Reported measurements

As measured, La2O3 is found to have a melting point of 2320 °C.

IBr (approximate) was studied experimentally, and its melting point equals 40 °C.

As measured, Li2Si2O5 (incongruent) is found to have a melting point of 1030 °C.

K2Co2(SO4)3 was studied experimentally, and its melting point equals 739 °C.

As measured, U0.8Pu0.2N is found to have a melting point of 2780 °C.

As measured, Tl4SnTe3 (tetragonal) is found to have a melting point of 548 °C.

As measured, RuF5(SF4) is found to have a melting point of 150 °C.

MoOF4 was studied experimentally, and its melting point equals 97 °C.

As measured, NH4Br(NH3)3 (solid, congruent, ammoniate in salt-ammonia system) is found to have a melting point of 14 °C.

As measured, InSb (congruent) is found to have a melting point of 525 °C.

As measured, Na2MoO4 is found to have a melting point of 686 °C.

CrB (Cmcm, CrB type) was studied experimentally, and its melting point equals 2050 °C.